Values from experiment

| formula | diffusion prefactor D0 [cm²/s], measured |
|---|---|
| Sn (for Sn, in the basal plane, 455 to 500 K) | 21 |